Values from experiment

## ThGe1.6 (distorted α-ThSi2 type)
Measured results
melting point: 1650 °C

## RbCl
Measured results
melting point: 717 °C

## Rb2CrO4
Measured results
melting point: 994 °C

## Hg3Te2Cl2 (congruent)
Measured results
melting point: 630 °C

## TiS (δ', incongruent)
Measured results
melting point: 1780 °C

## GeSe (incongruent, peritectic decomposition)
Measured results
melting point: 670 °C

## Re2O7
Measured results
melting point: 300 °C

## B
Measured results
melting point: 2130 °C

## Mo9O26 (high-temperature form II, incongruent, peritectic decomposition)
Measured results
melting point: 780 °C

## CrSi2 (P6222, C40)
Measured results
melting point: 1490 °C

## K3Yb(SO4)3 (incongruent)
Measured results
melting point: 930 °C

## CsI
Measured results
melting point: 620 °C

## BiI3
Measured results
melting point: 408 °C

## Cu (polycrystal, oxygen-free copper, 99.9%, typical wrought)
Measured results
melting point: 1080 °C

## Ag0.597Pd0.403 (40 wt% Pd)
Measured results
melting point: 1220 °C

## Fe2Si (hexagonal hP6, congruent)
Measured results
melting point: 1210 °C

## KVO3
Measured results
melting point: 520 °C

## CuInTe2
Measured results
melting point: 778 °C

## NH3 (solid)
Measured results
melting point: -77 °C

## Y3Al5O12 (Ia-3d, garnet, Nd-doped laser crystal)
Measured results
melting point: 1970 °C

## ZrO2 (ceramic, approximate, technical ceramic)
Measured results
melting point: 2700 °C

## NaF
Measured results
melting point: 988 °C

## MoSi2 (β)
Measured results
melting point: 2020 °C

## PI3
Measured results
melting point: 62 °C